{"formula": "Cu3(CO3)2(OH)2 (azurite)", "source": "experimental", "magnetic order": "antiferromagnetic"}
{"formula": "PrMnSi (P4/nmm, PbFCl type)", "source": "experimental", "magnetic order": "antiferromagnetic"}
{"formula": "Ca3Ru2O7 (Ruddlesden-Popper n=2)", "source": "experimental", "magnetic order": "antiferromagnetic"}
{"formula": "CaFe4O7 (hexagonal)", "source": "experimental", "magnetic order": "ferrimagnetic"}
{"formula": "LaMnO3 (Pnma, ceramic, orthorhombic perovskite, with weak ferromagnetic component)", "source": "experimental", "magnetic order": "antiferromagnetic"}
{"formula": "NdMn2Ge2", "source": "experimental", "magnetic order": "ferromagnetic"}
{"formula": "BiFeO3 (perovskite, bulk, with long-period spiral spin structure)", "source": "experimental", "magnetic order": "antiferromagnetic"}
{"formula": "HoMo6S8 (Chevrel)", "source": "experimental", "magnetic order": "ferromagnetic"}
{"formula": "MnN (powder, θ, tetragonally distorted rocksalt, collinear AF-I type)", "source": "experimental", "magnetic order": "antiferromagnetic"}
{"formula": "Ba2CoGe2O7 (P-421m, easy-plane, Co2+ S=3/2 spins)", "source": "experimental", "magnetic order": "antiferromagnetic"}
{"formula": "Tb (P63/mmc, hcp, helical antiferromagnet at intermediate temperatures)", "source": "experimental", "magnetic order": "ferromagnetic"}
{"formula": "Cu2MnIn (Heusler, ordered Fe3Al type)", "source": "experimental", "magnetic order": "ferromagnetic"}
{"formula": "TmNi2B2C (coexists with superconductivity)", "source": "experimental", "magnetic order": "antiferromagnetic"}
{"formula": "FeRh (298 K)", "source": "experimental", "magnetic order": "antiferromagnetic"}
{"formula": "DyCrO3 (orthorhombic, canted)", "source": "experimental", "magnetic order": "antiferromagnetic"}
{"formula": "Ga0.947Mn0.053As (film, metallic p-type epitaxial film, in-plane easy axis)", "source": "experimental", "magnetic order": "ferromagnetic"}
{"formula": "Cu(SbF6)2 (at about 10 K)", "source": "experimental", "magnetic order": "antiferromagnetic"}
{"formula": "EuNiO3 (orthorhombic)", "source": "experimental", "magnetic order": "antiferromagnetic"}
{"formula": "Fe2SiO4 (fayalite)", "source": "experimental", "magnetic order": "antiferromagnetic"}
{"formula": "Nd3Co11B4", "source": "experimental", "magnetic order": "ferromagnetic"}
{"formula": "EuFe0.5V0.5O3 (G-type)", "source": "experimental", "magnetic order": "antiferromagnetic"}
{"formula": "Sr2CrMoO6 (B-site ordered perovskite)", "source": "experimental", "magnetic order": "ferrimagnetic"}
{"formula": "Fe3S4 (greigite, cubic)", "source": "experimental", "magnetic order": "ferrimagnetic"}
{"formula": "URhGe (weak)", "source": "experimental", "magnetic order": "ferromagnetic"}